Laboratory data

By experiment, one obtains for VCl3 (AsI3 type, 298 K) a formation enthalpy of -561 kJ/mol.